- SiO2 (quartz, X cut, along a, 293 K): longitudinal speed of sound (experimental) 5720 m/s
- Sn (293 K): longitudinal speed of sound (experimental) 3300 m/s
- LiTaO3 (along c): longitudinal speed of sound (experimental) 6337 m/s
- Ag (from measured elastic properties): longitudinal speed of sound (experimental) 3600 m/s
- SiO2 (amorphous, fused silica): longitudinal speed of sound (experimental) 5954 m/s
- Zn: longitudinal speed of sound (experimental) 4200 m/s
- Al2O3 (density 3.7 g/cm3, not fully dense): longitudinal speed of sound (experimental) 10100 m/s
- LaB6 (along [001], 300 K): longitudinal speed of sound (experimental) 9793 m/s
- SiO2 (quartz, mean over crystal orientations): longitudinal speed of sound (experimental) 5970 m/s
- SiC (P63mc, 6H, 300 K): longitudinal speed of sound (experimental) 13260 m/s
- ZnO (Z cut, along c): longitudinal speed of sound (experimental) 6330 m/s
- Mg (typical value): longitudinal speed of sound (experimental) 5800 m/s
- Cu0.7Zn0.3 (yellow brass, nominal 70 Cu 30 Zn): longitudinal speed of sound (experimental) 4700 m/s
- Cd (P63/mmc, hcp, 293 K): longitudinal speed of sound (experimental) 2980 m/s
- Bi2Te2.7Se0.3 (polycrystal): longitudinal speed of sound (experimental) 2666.7 m/s
- LiIO3 (point group 6, piezoelectrically stiffened, thickness-extensional mode, along c): longitudinal speed of sound (experimental) 4130 m/s
- TeO2 (paratellurite, from elastic constants and density, along [100]): longitudinal speed of sound (experimental) 3050 m/s
- Zn4Si2O7(OH)2(H2O) (hemimorphite, near a-c plane; along = direction cosines, along [-0.355,-0.004,-0.935], 298 K): longitudinal speed of sound (experimental) 5851 m/s